According to lab measurements, C (Fd-3m, diamond, average for white light, 273 K) has a refractive index of 2.42.
In the laboratory, HK3Ca(PO4)2 (at 589 nm, greatest principal value) shows a refractive index of 1.575.
According to lab measurements, KNbO3 (at 633 nm, orthorhombic, least principal value) has a refractive index of 2.1685.
According to lab measurements, NaFe3Al6Si6B3O30F (at 589 nm, buergerite, along c) has a refractive index of 1.655.